KMgF3 (Pm-3m, perovskite) | experimental | melting point 1340 K
Al2O3 | experimental | melting point 2320 K
H2SO4 | experimental | melting point 284 K
ZnO (P63mc, wurtzite) | experimental | melting point 2250 K
FePt | experimental | melting point 1850 K
Re | experimental | melting point 3400 K
S4N4 | experimental | melting point 453 K
SiO2 (β-cristobalite) | experimental | melting point 2000 K
Tc (P63/mmc, hcp) | experimental | melting point 2410 K
WSi2 (I4/mmm, C11b) | experimental | melting point 2430 K
Na3AlF6 (cryolite) | experimental | melting point 1280 K
HBO2 | experimental | melting point 509 K
SO2 | experimental | melting point 201 K
CdAu | experimental | melting point 900 K
Rb3Bi (cubic) | experimental | melting point 915 K
La | experimental | melting point 1200 K
Ce | experimental | melting point 1060 K
Th (approximate) | experimental | melting point 2030 K
SiClF3 | experimental | melting point 133 K
Sr2P2O7 (congruent) | experimental | melting point 1650 K
Li2B6O10 (incongruent) | experimental | melting point 1110 K
XeF6 (solid) | experimental | melting point 322 K
BiF5 | experimental | melting point 427 K
Pd (IPTS-68 scale) | experimental | melting point 1830 K
Ti2O3 | experimental | melting point 2090 K
Cs (bcc) | experimental | melting point 303 K
Tm (P63/mmc, hcp) | experimental | melting point 1820 K
BaF2 | experimental | melting point 1640 K
Mg2P2O7 (congruent) | experimental | melting point 1660 K
Kr (fcc) | experimental | melting point 116 K
TiO2 | experimental | melting point 2090 K
Ca3Ti2O7 (incongruent) | experimental | melting point 2020 K